(PCl5)2(AsCl3)5 by measurement -> melting point 40 °C